SiO2 (second-law, tracer amounts, for NbCl5) was studied experimentally, and its heat of adsorption equals 65 kJ/mol.

Ir ((110) face, low coverage, for CO) was studied experimentally, and its heat of adsorption equals 155 kJ/mol.

As measured, Pt (powder, initial heat, surface possibly not fully clean, for H2) is found to have a heat of adsorption of 90 kJ/mol.

Pt (metal-H bond energy, relative to free H atom, for H, 298 K) was studied experimentally, and its heat of adsorption equals 251 kJ/mol.

Pt ((100) face, unreconstructed (1x1) surface, initial differential heat, for CO) was studied experimentally, and its heat of adsorption equals 220 kJ/mol.

BaSO4 (powder, n-hexane, low coverage, for C6H14) was studied experimentally, and its heat of adsorption equals 47 kJ/mol.

Pd ((111) face, initial differential heat per O2 molecule, dissociative adsorption, for O2, 300 K) was studied experimentally, and its heat of adsorption equals 205 kJ/mol.

As measured, Fe (initial heat of chemisorption, for H2) is found to have a heat of adsorption of 150.5 kJ/mol.

Ni ((110) face, for H2) was studied experimentally, and its heat of adsorption equals 90 kJ/mol.

Au (initial heat of chemisorption, for CO) was studied experimentally, and its heat of adsorption equals 37.6 kJ/mol.

As measured, Au (polycrystal, low coverage, for CO, 298 K) is found to have a heat of adsorption of 36 kJ/mol.

Ag (polycrystal, zero coverage limit, for C2H4, 298 K) was studied experimentally, and its heat of adsorption equals 36 kJ/mol.

CsCl (second-law, tracer amounts, for SnCl4) was studied experimentally, and its heat of adsorption equals 31 kJ/mol.

W (polycrystal, molecular chemisorption, stronger of two states, for N2) was studied experimentally, and its heat of adsorption equals 83 kJ/mol.

W (film, initial heat, polycrystalline evaporated film, for CO) was studied experimentally, and its heat of adsorption equals 527 kJ/mol.

As measured, Al2O3 (differential heat near zero coverage, from helium, chromatographic adsorbent, for C3H6) is found to have a heat of adsorption of 38 kJ/mol.

Pd ((111) face, initial, low coverage, per O2 molecule, for O2, 300 K) was studied experimentally, and its heat of adsorption equals 205 kJ/mol.

As measured, Pd ((100) face, low coverage, for CO) is found to have a heat of adsorption of 153 kJ/mol.

As measured, Ni (polycrystal, desorption heat, for H2) is found to have a heat of adsorption of 89 kJ/mol.

Ni (chemisorption, for N2) was studied experimentally, and its heat of adsorption equals 41.8 kJ/mol.

As measured, SiO2 (silicalite (MFI), microporous pure-silica zeolite, zero loading, for CO) is found to have a heat of adsorption of 17 kJ/mol.

Ni ((111) face, extrapolated to zero coverage, for CO, 300 K) was studied experimentally, and its heat of adsorption equals 131 kJ/mol.

Ta (polycrystal, low coverage, for CO, 298 K) was studied experimentally, and its heat of adsorption equals 560 kJ/mol.

As measured, FePO4 (powder, but-1-ene on oxide catalyst, for C4H8) is found to have a heat of adsorption of 25.2 kJ/mol.